compound, source, microindentation hardness [kgf/mm²]
Ga2Te3, experimental, 237
NiSi (773 K), experimental, 300
Al, experimental, 19
CaB6 (120 g load), experimental, 3150
"GaAs (load 50 g, extrapolated to crack-free impressions)", experimental, 666
"InAs (load 50 g, extrapolated to crack-free impressions)", experimental, 314
ZrN (cubic), experimental, 1510
GaAs, experimental, 721